Experimental results

Task: give the experimental result for NiPt (P4/mmm, L1_0).
Answer: unit cell a = 3.82 Å, c = 3.58 Å